Reported measurements

- LiAlSi4O10 (P2/c, petalite, calculated from X-ray cell): density (measured) 2.4 g/cm³
- Mn3Al2(SiO4)3 (spessartite garnet): density (measured) 4.2 g/cm³
- LiCl (cubic, 295 K): density (measured) 2.1 g/cm³
- Na3AsO4(H2O)12 (298 K): density (measured) 1.8 g/cm³